Reported measurements

formula, source, superconducting temperature [K]
"LaOs4P12 (Im-3, filled skutterudite)", measured, 1.8